Experiments find that Hg (R-3m, α, A10) has a superconducting temperature of 4.153 K. Experiment gives CIrMo3 (face-centred cubic (cF*)) a superconducting temperature of 3.2 K. Experiments find that Nb3Ge (Pm-3n, A15, stabilized by traces of oxygen or aluminum) has a superconducting temperature of 23 K. Experiment gives Tl2Ba2CuO6 (I4/mmm, tetragonal) a superconducting temperature of 95 K. Experiment gives PdH (Fm-3m, NaCl structure, prepared by low-temperature hydrogen ion implantation) a superconducting temperature of 9 K. Experiment gives Nb0.94O0.06 a superconducting temperature of 9.02 K. Experiment gives Tc (P63/mmc, hcp, approximate value) a superconducting temperature of 8 K. Experiments find that Ru7B3 has a superconducting temperature of 2.58 K. Experiments find that Cr0.65Ir0.35 (P63/mmc, hcp) has a superconducting temperature of 0.59 K. Experiments find that Ba4Ir8Ge28 has a superconducting temperature of 3.2 K. Experiment gives Tl2Ba2CuO6 (maximum, oxygen content optimised by annealing) a superconducting temperature of 92 K. Experiments find that Nb0.277Ti0.463Mo0.2605 (bcc, quenched from 1100 C) has a superconducting temperature of 4.3 K. Experiment gives YBa2Cu3O7 (orthorhombic 123) a superconducting temperature of 90 K. Experiments find that YBa2Cu3O7 (Y123, approximate value) has a superconducting temperature of 92 K. Experiment gives W (Im-3m, A2) a superconducting temperature of 0.0154 K. Experiments find that Tl2Ba2CuO6 (powder, onset) has a superconducting temperature of 84 K. Experiment gives YBa2Cu2.7Co0.3O7 (film, oxygen content 7-delta) a superconducting temperature of 20 K. Experiment gives Y2Ba4Cu7O15 (orthorhombic) a superconducting temperature of 93 K. Experiments find that HgBa2Ca2Cu3O8 (oxygen excess delta, optimum Tc) has a superconducting temperature of 135 K. Experiments find that YNi2B2C has a superconducting temperature of 15.9 K. Experiment gives C4KHg (stage-1 graphite intercalation compound) a superconducting temperature of 0.73 K. Experiments find that HgBa2CuO4 (Hg-1201, optimally doped, oxygen excess delta) has a superconducting temperature of 97 K. Experiment gives FeSe (P4/nmm, tetragonal anti-PbO type) a superconducting temperature of 8 K. Experiment gives Ni33Zr67 (amorphous, hydrogen-free) a superconducting temperature of 2.64 K.